According to lab measurements, CaAl4O7 (C2/c, at 589 nm, grossite, middle principal value) has a refractive index of 1.6.

According to lab measurements, Mn(OH)2 (at 589 nm, pyrochroite, in the basal plane) has a refractive index of 1.7.

In the laboratory, NaHSO4 (P-1, at 589 nm, triclinic, greatest principal value) shows a refractive index of 1.5.

According to lab measurements, Ca5Pb9MnSi9O33 (at 589 nm, ganomalite, in the basal plane) has a refractive index of 1.9.

In the laboratory, LiNdP4O12 shows a refractive index of 1.6.

According to lab measurements, In0.53Ga0.47As (film, at 1900 nm) has a refractive index of 3.4.

According to lab measurements, Al2SiO5 (at 589 nm, andalusite, pure, Fe-free end, greatest principal value) has a refractive index of 1.6.

According to lab measurements, CdTe (at 5000 nm) has a refractive index of 2.7.

According to lab measurements, MgO (at 2200 nm, 298 K) has a refractive index of 1.7.

According to lab measurements, Na2CaFe2As2Mo6O28(H2O)15 (at 589 nm, sodium betpakdalite, least principal value) has a refractive index of 1.8.

In the laboratory, AgCl (infrared window material) shows a refractive index of 2.

In the laboratory, Fe4(SO4)6(H2O)15 (at 589 nm, kornelite, single value) shows a refractive index of 1.6.

According to lab measurements, Na2SiO3(H2O)6 (at 589 nm, greatest principal value) has a refractive index of 1.5.

In the laboratory, Mn13Al4Sb2Si2O28 (C2/m, at 589 nm, katoptrite, least principal value) shows a refractive index of 1.9.

According to lab measurements, GaP (300 K) has a refractive index of 3.3.

In the laboratory, Na2Si2O5 (at 589 nm, greatest principal value) shows a refractive index of 1.5.